## CaAl2SiO6 (tschermakite, diopside type)
Experimental results
monoclinic angle β: 106.12 °

## CoH(PF3)4 (molecular crystal grown at about -125 C)
Experimental results
monoclinic angle β: 122.4 °

## Ag2Te (hessite)
Experimental results
monoclinic angle β: 123.33 °

## K2PaF7 (monoclinic)
Experimental results
monoclinic angle β: 125.5 °

## MnAl6Si4O17(OH)2 (davreuxite)
Experimental results
monoclinic angle β: 108 °

## Na4Cs2U2(SiS4)2(Si2S8) (monoclinic)
Experimental results
monoclinic angle β: 109.93 °

## NaHCO3(H3BO3)(H2O)2 (qilianshanite)
Experimental results
monoclinic angle β: 100.46 °

## Ca4MgAl5Si6O21(OH)7 (pumpellyite)
Experimental results
monoclinic angle β: 97.39 °

## Se (α-Se8 (monoclinic), P21/n setting, 293 K)
Experimental results
monoclinic angle β: 90.81 °

## K6Mo7O24(H2O)4
Experimental results
monoclinic angle β: 115.4 °

## Ca2(HPO3OH)(SO4)(H2O)4 (ardealite)
Experimental results
monoclinic angle β: 117.29 °

## Al(OH)3 (gibbsite)
Experimental results
monoclinic angle β: 94.54 °